Measured properties

Q: What density has been measured for MnO (given as specific gravity)?
A: 5.4 g/cm³.